compound	spontaneous polarisation (measured) [μC/cm²]
NaNbO3 (at the Curie temperature)	12
KH2AsO4 (along c, 78 K)	5